Laboratory data

Task: give the experimental result for ErMo6Se8 (Chevrel, complex structure).
Answer: magnetic order antiferromagnetic

Q: What magnetic order has been measured for Sr2CoOsO6 (double perovskite, canted)?
A: antiferromagnetic.

Q: What magnetic order has been measured for LaMnO3 (low temperature, undoped)?
A: antiferromagnetic.

Q: What magnetic order has been measured for FeOOH (feroxyhyte (δ'))?
A: ferrimagnetic.

Q: What magnetic order has been measured for RbMnFe(CN)6 (I-4m2, low-temperature tetragonal)?
A: ferromagnetic.

Task: give the experimental result for EuTe (AF-II phase, zero field, 2 K).
Answer: magnetic order antiferromagnetic

Q: What magnetic order has been measured for Dy (lowest-temperature phase)?
A: ferromagnetic.

Task: give the experimental result for Ni1.5FeTi0.5O4 (spinel).
Answer: magnetic order ferrimagnetic

Q: What magnetic order has been measured for TbFe4As12 (Im-3, filled skutterudite)?
A: ferromagnetic.

Task: give the experimental result for Fe3Si4O10(OH)2 (minnesotaite).
Answer: magnetic order antiferromagnetic

Task: give the experimental result for NpOs2.
Answer: magnetic order ferromagnetic

Q: What magnetic order has been measured for BiMnO3 (C2, powder, distorted perovskite, monoclinic C2)?
A: ferromagnetic.

Q: What magnetic order has been measured for YFeO3 (Pnma, orthorhombic perovskite, G-type)?
A: antiferromagnetic.

Task: give the experimental result for Mn0.487Zn0.699Fe1.814O4 (powder, franklinite (spinel), natural sample).
Answer: magnetic order ferrimagnetic

Task: give the experimental result for FeI2 (P-3m1, metamagnet).
Answer: magnetic order antiferromagnetic

Task: give the experimental result for FeSO4.
Answer: magnetic order antiferromagnetic